Experimental results

| formula | defect level below the conduction band [meV], experimental |
|---|---|
| SiC (4H, donor, hexagonal site, Nd 1.2e17 cm-3, for N) | 47 |
| SiC (R3m, 15R, donor, cubic-like site, for N) | 112 |